Measured properties

Bi4(SiO4)3 (I-43d, at 589 nm, eulytine) by measurement -> refractive index 2.05
Ca(H2PO4)2(H2O) (at 589 nm, triclinic, middle principal value) by measurement -> refractive index 1.5176
Cd(OH)2 (at 589 nm, along c) by measurement -> refractive index 1.7
CaWO4 (I41/a, at 589 nm, scheelite, anisotropic crystal) by measurement -> refractive index 1.92
ZnS (at 589.3 nm, birefringent uniaxial form, along c) by measurement -> refractive index 2.378
NaBr(H2O)2 (P21/c, at 589 nm, monoclinic, middle principal value) by measurement -> refractive index 1.5192
TiO2 (P42/mnm, film, at 320 nm, rutile, epitaxial film) by measurement -> refractive index 4.14
BaSO4 (pigment) by measurement -> refractive index 1.64